It takes about 1.6 eV to lift an electron across the forbidden gap of Mg3P2.

Consider Cu2MgSnS4, which has a forbidden gap of around 1.6 eV.